Ca2B2O5 | experimental | heat of fusion 24 kcal/mol
YCl3 | experimental | heat of fusion 7.5 kcal/mol
TaCl5 | experimental | heat of fusion 8.4 kcal/mol
TaCl5 | experimental | heat of fusion 8.2 kcal/mol
Sn (crystal I) | experimental | heat of fusion 1.7 kcal/mol
Ag | experimental | heat of fusion 2.9 kcal/mol
H2S | experimental | heat of fusion 0.57 kcal/mol
Ga | experimental | heat of fusion 1.3 kcal/mol
AgBr (I) | experimental | heat of fusion 2.2 kcal/mol
PbO (yellow) | experimental | heat of fusion 6.1 kcal/mol
Pb | experimental | heat of fusion 1.1 kcal/mol
Co (I) | experimental | heat of fusion 3.7 kcal/mol
H2O (ordinary ice) | experimental | heat of fusion 1.4 kcal/mol
SO2 | experimental | heat of fusion 1.8 kcal/mol
HgI2 | experimental | heat of fusion 4.5 kcal/mol
HgBr2 | experimental | heat of fusion 4 kcal/mol